The valence and conduction bands of YMO (YMnO₃) are separated by about 1.28 eV. Y₃Pt₄Ge₁₃ is a metal, with no band gap.